Task: give the experimental result for Pb(Ti0.46Zr0.54)O3 (ceramic, rhombohedral perovskite).
Answer: ferroelectric Curie temperature 370 °C

Task: give the experimental result for BaTiO3 (polycrystal, donor-doped PTC ceramic, onset of resistance rise).
Answer: ferroelectric Curie temperature 120 °C

Task: give the experimental result for BaLi0.4Al1.6F0.8O3.2.
Answer: ferroelectric Curie temperature 127 °C

Task: give the experimental result for KNbO3 (tetragonal, cubic to tetragonal).
Answer: ferroelectric Curie temperature 435 °C